Au (0 K) was studied experimentally, and its cohesive energy equals 365.9 kJ/mol.

As measured, Se (atomisation enthalpy at 298.15 K, 298 K) is found to have a cohesive energy of 227.1 kJ/mol.

Zr (enthalpy of atomization at room temperature, 298 K) was studied experimentally, and its cohesive energy equals 605 kJ/mol.

As measured, Be (atomisation enthalpy at 298.15 K, 298 K) is found to have a cohesive energy of 324.3 kJ/mol.